Table 6. Band gap of some solids
Material	E_g (eV)
Al2SiO5	9.4
Li2In2SiS6	3.61
Cu2SiS3	2.56
CeCu2Si2	0
Ca2Al3Si4	0
SrMg3SiN4	3.9
Ag2PbSiS4	1.87
Ge0.8Si0.2	0.86
Zr5Si3	0
Pr5Si3	0